Experimental results

As measured, Mg (hexagonal, 298 K) is found to have a heat capacity of 24.8 J/(mol K).
BeF2 (alpha) was studied experimentally, and its heat capacity equals 51.82 J/(mol K).
Na2HPO4(H2O)12 (298 K) was studied experimentally, and its heat capacity equals 557 J/(mol K).
GaF3 (298 K) was studied experimentally, and its heat capacity equals 89.01 J/(mol K).
Nb (293 K) was studied experimentally, and its heat capacity equals 25.4 J/(mol K).
As measured, Si (fcc, 293 K) is found to have a heat capacity of 19.7 J/(mol K).
As measured, MgSO4(H2O)7 (mean over the temperature range, 293 to 315 K) is found to have a heat capacity of 372.9 J/(mol K).
As measured, W is found to have a heat capacity of 26.18 J/(mol K).
As measured, FeS2 (marcasite, 298 K) is found to have a heat capacity of 62.39 J/(mol K).
HgO (red, 298 K) was studied experimentally, and its heat capacity equals 46 J/(mol K).
KH2PO4 was studied experimentally, and its heat capacity equals 120 J/(mol K).
As measured, Mn (293 K) is found to have a heat capacity of 25.8 J/(mol K).
As measured, Ti (298 K) is found to have a heat capacity of 24.9 J/(mol K).
Gd (hexagonal) was studied experimentally, and its heat capacity equals 36.8 J/(mol K).
CaSO4(H2O)2 (gypsum, 293 K) was studied experimentally, and its heat capacity equals 187.7 J/(mol K).
As measured, Hg2I2 (298 K) is found to have a heat capacity of 105.9 J/(mol K).
Sb2S3 (Pnma, D5_8 type, 298 K) was studied experimentally, and its heat capacity equals 119.8 J/(mol K).
Li (298.15 K) was studied experimentally, and its heat capacity equals 23.6 J/(mol K).
As measured, Sn (white, mean over 0 to 100 C, 273 to 373 K) is found to have a heat capacity of 27.3 J/(mol K).
Ca3N2 (298.15 K) was studied experimentally, and its heat capacity equals 110.88 J/(mol K).
Na (298 K) was studied experimentally, and its heat capacity equals 27.063 J/(mol K).
Pd (298.15 K) was studied experimentally, and its heat capacity equals 26.2 J/(mol K).
Pt0.826Rh0.174 (thermocouple alloy, 10 wt% Rh, 273 K) was studied experimentally, and its heat capacity equals 26.23 J/(mol K).
As measured, Ce2(SO4)3(H2O)9 (P63/m, 298 K) is found to have a heat capacity of 554 J/(mol K).
As measured, Fe (high purity iron, 273 to 373 K) is found to have a heat capacity of 25.2 J/(mol K).
As measured, C (Fd-3m, diamond, 293 K) is found to have a heat capacity of 6.08 J/(mol K).
As measured, C (Fd-3m, diamond, 293 K) is found to have a heat capacity of 6.187 J/(mol K).
As measured, FeSi (298.16 K) is found to have a heat capacity of 47.8 J/(mol K).
Os (298.15 K) was studied experimentally, and its heat capacity equals 24.707 J/(mol K).
As measured, LiI (298 K) is found to have a heat capacity of 54.4 J/(mol K).
As measured, BaF2 (298.15 K) is found to have a heat capacity of 72.221 J/(mol K).
As measured, Al (face-centered cubic, 293 K) is found to have a heat capacity of 24.2 J/(mol K).